Values from experiment

- SrRuO3 (film, approximate, 298 K): resistivity (experimental) 200 μΩ cm
- Nb5Ge3 (α, 298 K): resistivity (experimental) 118 μΩ cm
- Zr (α, hcp, 293 K): resistivity (experimental) 42 μΩ cm
- V (293 K): resistivity (experimental) 20 μΩ cm
- Mo (298 K): resistivity (experimental) 5.2 μΩ cm
- Al (typical value): resistivity (experimental) 2.8 μΩ cm
- Tm (hcp, 298 K): resistivity (experimental) 68 μΩ cm
- Sn (I41/amd, β (white tin), 273 K): resistivity (experimental) 11 μΩ cm